| Crystal | Band-gap energy (eV) |
|---|---|
| CuAl | 0 |
| NaAl11O17 | 6.0 |